Laboratory data

Experiment gives HfC (cubic) a Knoop hardness of 26 GPa.

Experiments find that TiC0.8 (ceramic, 100 g load, combustion synthesised and dynamically compacted, 98+% dense) has a Knoop hardness of 20 GPa.

Experiment gives NaCl (Fm-3m, NaCl structure, minimum over indenter orientations and crystal faces) a Knoop hardness of 0.18 GPa.

Experiments find that SiO2 (quartz, 1 kg load) has a Knoop hardness of 8.2 GPa.

Experiments find that SiC (ceramic, reaction sintered, may contain free Si) has a Knoop hardness of 20 GPa.

Experiments find that SiC (ceramic, 6H, 15R and 3C mixture, hot-pressed, mixed polytypes, HK4) has a Knoop hardness of 19 GPa.

Experiment gives SiC (ceramic, densified with 1.65 wt% Al at 1950 C, mixed 6H/4H/15R polytypes, 298 K) a Knoop hardness of 20 GPa.

Experiments find that C ((100) face, diamond) has a Knoop hardness of 103 GPa.

Experiment gives GaSb (F-43m, sphalerite, varies by 0.27 GPa with indenter orientation) a Knoop hardness of 4.5 GPa.

Experiments find that ZrSi2 (orthorhombic) has a Knoop hardness of 9.8 GPa.

Experiment gives TiC (Fm-3m, NaCl structure, minimum over indenter orientations and crystal faces) a Knoop hardness of 20 GPa.

Experiment gives B4C (ceramic, hot pressed, typical value) a Knoop hardness of 28 GPa.